Task: give the experimental result for Cu (at 650 nm, 298 K).
Answer: refractive index 0.214

Task: give the experimental result for TeO2 (at 633 nm, tetragonal 422, in the basal plane).
Answer: refractive index 2.26

Task: give the experimental result for Ga2O3 (C2/m, at 800 nm, β, approximate, anisotropy very small).
Answer: refractive index 1.95

Q: What refractive index has been measured for Al0.2Ga0.8As (at the band-gap photon energy)?
A: 3.64.

Task: give the experimental result for KAlSi3O8 (at 589 nm, orthoclase, monoclinic, greatest principal value).
Answer: refractive index 1.531

Q: What refractive index has been measured for SiO2 (amorphous, at 404.6 nm, fused quartz, relative to air, 288 K)?
A: 1.4697.

Task: give the experimental result for NaCa3(CO3)2F3(H2O) (P32, at 589 nm, sheldrickite, along c).
Answer: refractive index 1.563

Task: give the experimental result for Li2SiO3 (Cmc21, at 589 nm, greatest principal value).
Answer: refractive index 1.604

Q: What refractive index has been measured for PbSO4 (Pnma, at 486.1 nm, anglesite, least principal value, 293 K)?
A: 1.8965.

Task: give the experimental result for CaF2 (Fm-3m, at 589 nm, fluorite, relative to air, 293 K).
Answer: refractive index 1.4338

Q: What refractive index has been measured for Na2Ca(SO4)2(H2O)1.5 (P21/m, at 589 nm, antofagastaite, middle principal value)?
A: 1.508.

Task: give the experimental result for HgI2 (at 589 nm, least principal value).
Answer: refractive index 2.455